Reported measurements

[lab-measured] CaGeO3 (garnet): bulk modulus = 124 GPa
[lab-measured] CsCl: bulk modulus = 17 GPa
[lab-measured] NaBr (adiabatic): bulk modulus = 21 GPa
[lab-measured] CsBr (from single-crystal elastic constants, 293 K): bulk modulus = 16 GPa
[lab-measured] H2 (hcp, para-hydrogen, from heat capacity data, extrapolated to zero pressure): bulk modulus = 0.18 GPa
[lab-measured] Ti2SC: bulk modulus = 145 GPa
[lab-measured] Zr0.92Y0.16O2.08 (Fm-3m, fluorite, adiabatic, 273 K): bulk modulus = 192 GPa
[lab-measured] YTe: bulk modulus = 67 GPa
[lab-measured] Ba: bulk modulus = 9.8 GPa
[lab-measured] Au (298 K): bulk modulus = 169 GPa
[lab-measured] HoH3 (fcc, high-pressure phase, extrapolated to zero pressure, pressure derivative fixed at 4): bulk modulus = 90 GPa
[lab-measured] LiI (Fm-3m, rocksalt, isothermal, from compiled compressibilities, 298 K): bulk modulus = 17 GPa
[lab-measured] Nd (P63/mmc, α, double close-packed hexagonal, 300 K): bulk modulus = 32 GPa
[lab-measured] Sm0.75Y0.25S: bulk modulus = 8.3 GPa
[lab-measured] GaSb (F-43m, zincblende): bulk modulus = 56 GPa
[lab-measured] Al64Cu24Fe12 (periodic approximant): bulk modulus = 175 GPa